Table 3. Bandgap of some solids
Material	Eg (eV)
Sr₂Nb₂O₇	3.9
Na₂SrGeS₄	3.8